When Sn (white β-tin, 293 K) is measured, the density is 7290 kg/m³. Researchers measured H2O (ice, 248 K) and found that its density is 920.8 kg/m³. Researchers measured Al2(SO4)3(H2O)16 and found that its density is 1690 kg/m³. When PbSe (cubic, 288 K) is measured, the density is 8100 kg/m³. Researchers measured NaF (Fm-3m, rock salt) and found that its density is 2785 kg/m³. Researchers measured Si (high purity, 100 K) and found that its density is 2330.8 kg/m³. When (Al2O3)5(H2O) (P63mc, tohdite, 298 K) is measured, the density is 3720 kg/m³. Researchers measured Cu (100 K) and found that its density is 9009 kg/m³. When Sb (polycrystal, 600 K) is measured, the density is 6615 kg/m³. When ZnCO3 (trigonal, 298 K) is measured, the density is 4398 kg/m³. When NbO2 is measured, the density is 5980 kg/m³. Researchers measured Al6Si2O13 (ceramic, mullite) and found that its density is 3260 kg/m³. When Fe (solid at melting point, 1809 K) is measured, the density is 7265 kg/m³. When GaAs (F-43m, sphalerite) is measured, the density is 5318 kg/m³. When Ge (cubic, 293 K) is measured, the density is 5350 kg/m³. When Cu (film, electrodeposited coating) is measured, the density is 8933 kg/m³. Researchers measured Al(OH)3 (298 K) and found that its density is 2420 kg/m³. When InN (P63mc, wurtzite, 300 K) is measured, the density is 6810 kg/m³. When Ta (at STP) is measured, the density is 16600 kg/m³. When Se (amorphous, 293 K) is measured, the density is 4280 kg/m³. Researchers measured CaWO4 and found that its density is 6060 kg/m³. When Cd (γ) is measured, the density is 8650 kg/m³. When MoC (hexagonal) is measured, the density is 9159 kg/m³. Researchers measured SrBr2 (297 K) and found that its density is 4216 kg/m³.